As measured, Pb (at 532 nm) is found to have an extinction coefficient of 4.05.